Measured properties

[measured] PbSe (300 K): longitudinal speed of sound = 3200 m/s
[measured] Al (typical value): longitudinal speed of sound = 6300 m/s
[measured] KAlSi3O8 (C2/m, orthoclase, average velocity for the mineral): longitudinal speed of sound = 5800 m/s
[measured] Rh (Fm-3m, fcc, 293 K): longitudinal speed of sound = 6190 m/s
[measured] ZnO (thickness extensional mode): longitudinal speed of sound = 6400 m/s
[measured] Ho (P63/mmc, hcp): longitudinal speed of sound = 3000 m/s
[measured] Fe (293 K): longitudinal speed of sound = 5950 m/s
[measured] K4Fe(CN)6(H2O)3 (along [101], 293 K): longitudinal speed of sound = 4108 m/s
[measured] Al (along [100]): longitudinal speed of sound = 6350 m/s
[measured] LiNbO3 (along c): longitudinal speed of sound = 7330.6 m/s
[measured] SiO2 (quartz, average over directions): longitudinal speed of sound = 6000 m/s
[measured] Ti2SC (211 MAX phase): longitudinal speed of sound = 8200 m/s
[measured] Ti (hexagonal, along c): longitudinal speed of sound = 6330 m/s
[measured] CaF2: longitudinal speed of sound = 6800 m/s
[measured] Ba2NaNb5O15 (orthorhombic mm2, along c): longitudinal speed of sound = 6250 m/s
[measured] Mg (P63/mmc, polycrystal, hcp): longitudinal speed of sound = 5797 m/s
[measured] FeS2 (pyrite): longitudinal speed of sound = 7910 m/s
[measured] Ag (isotropic, derived from tabulated elastic moduli): longitudinal speed of sound = 3704 m/s
[measured] Cu: longitudinal speed of sound = 4800 m/s
[measured] BaTiO3 (4mm, piezoelectrically stiffened, thickness-extensional mode, along c): longitudinal speed of sound = 5440 m/s
[measured] Pb0.98Mn0.02Te: longitudinal speed of sound = 2782 m/s
[measured] SiO2 (quartz, thickness oscillation of piezoelectric plate): longitudinal speed of sound = 5760 m/s
[measured] B4C: longitudinal speed of sound = 14920 m/s
[measured] GaP (along [111]): longitudinal speed of sound = 6640 m/s
[measured] Tb (P63/mmc, hcp): longitudinal speed of sound = 2900 m/s
[measured] LiNbO3 (R3c, along c): longitudinal speed of sound = 7320 m/s
[measured] Bi0.96Pb0.04CuSe0.95Te0.05O (polycrystal, sample density 8.35 g/cm3, 300 K): longitudinal speed of sound = 3651 m/s
[measured] B4C (ceramic): longitudinal speed of sound = 14040 m/s
[measured] Li2SO4(H2O) (Y-cut, thickness mode, along b): longitudinal speed of sound = 5470 m/s
[measured] ZnO (film, piezoelectrically stiffened, along c): longitudinal speed of sound = 6400 m/s
[measured] C (Fd-3m, diamond, along [100]): longitudinal speed of sound = 17780 m/s
[measured] La (P63/mmc, α): longitudinal speed of sound = 2770 m/s